{"formula": "Pb (4f7/2, relative to Fermi level, for Pb)", "source": "measured", "core-level binding energy [eV]": 136.5}
{"formula": "K2NbF7 (3d5/2, for Nb)", "source": "measured", "core-level binding energy [eV]": 209.3}
{"formula": "Co (3p1/2, for Co)", "source": "measured", "core-level binding energy [eV]": 58.9}
{"formula": "CsBr (5s1/2, for Cs)", "source": "measured", "core-level binding energy [eV]": 23.2}